Experimental results

As (grey, trigonal, 298 K) | lab-measured | density 5.73 g/cm³
NaNO3 (nitratite, specific gravity) | lab-measured | density 2.29 g/cm³